Reported measurements

| formula | thermal conductivity [W/(cm K)], lab-measured |
|---|---|
| InP (at high temperature, not room temperature) | 0.1 |
| Ti (20 K) | 0.23 |